Reported measurements

compound, source, unit cell
Sr2MnMoO6 (cubic double perovskite), measured, a = 8 Å
"NaCrO2 (R-3m, CsCl2I type)", measured, "a = 2.96 Å, c = 15.9 Å"
"Y3Al4.1Ni0.9O11.1F0.9 (Ia-3d, garnet)", measured, a = 12.03 Å
"CeTe2 (P4/nmm, Cu2Sb type)", measured, "a = 4.52 Å, c = 9.12 Å"
"Rh0.36Se0.64 (Pa-3, pyrite)", measured, a = 6.01 Å
"PuO2 (Fm-3m, fluorite type)", measured, a = 5.4 Å
SrCaF4 (fluorite type), measured, a = 5.62 Å
"CrTa3S6 (P6322, polycrystal)", measured, c = 12.13 Å
"Yb0.9Tm0.1S (Fm-3m, film, NaCl type)", measured, a = 5.66 Å
HgTl2SnS4 (tetragonal), measured, "a = 7.86 Å, c = 6.7 Å"
InS (orthorhombic), measured, "a = 4.45 Å, b = 10.65 Å, c = 3.94 Å"
YNi (orthorhombic), measured, "a = 7.16 Å, b = 4.12 Å, c = 5.51 Å"
"YbB12 (Fm-3m, UB12 type)", measured, a = 7.47 Å
Cs2Zn(N3)4, measured, "a = 21.98 Å, b = 6.79 Å, c = 7.45 Å"
Cs2PtH6, measured, a = 8.95 Å
W2B5 (hexagonal (ε)), measured, "a = 2.98 Å, c = 13.87 Å"